| compound | resistivity [μΩ cm], measured |
|---|---|
| Nb2AlC (ceramic) | 29.4 |
| Mg (hcp, electrical conductivity, 273 K) | 4.35 |
| Pt (pure, annealed, 293 K) | 10.6 |
| Zr (293 K) | 41 |
| Ni0.82Fe0.18 (film, 251.5 nm thick, on glass, 300 K) | 19.7 |
| WSi2 | 12.6 |
| Pb (573 K) | 47.938 |
| Cu (conductivity, pure, 673 K) | 4.1 |